Task: give the experimental result for Ba2SnSe3F2 (orthorhombic).
Answer: unit cell a = 6.384 Å, b = 19.758 Å, c = 6.449 Å

Q: What unit cell has been measured for PuB2 (P6/mmm, AlB2 type)?
A: a = 3.18 Å, c = 3.94 Å.